Reported measurements

## PbS (galena, mean over 16-49 C, natural cleavage piece, 289 to 322 K)
Experimental results
heat capacity: 49 J/(mol K)

## MnSe (298 K)
Experimental results
heat capacity: 51.3 J/(mol K)

## ZrB2 (P6/mmm, AlB2 type, 298 K)
Experimental results
heat capacity: 48.37 J/(mol K)

## Gd3Sc2Ga3O12 (garnet, Cr-doped)
Experimental results
heat capacity: 386 J/(mol K)

## Be (mean over range, 273 to 373 K)
Experimental results
heat capacity: 16 J/(mol K)

## K8Si46 (type-I clathrate, 298 K)
Experimental results
heat capacity: 1159.6 J/(mol K)

## KBr (298 K)
Experimental results
heat capacity: 53.62 J/(mol K)

## Si (295 K)
Experimental results
heat capacity: 19.94 J/(mol K)